Reported measurements

Ni (approximate, 298 K) by measurement -> thermal conductivity 91 W/(m K)
Nb (Im-3m, bcc, 298 K) by measurement -> thermal conductivity 53.6 W/(m K)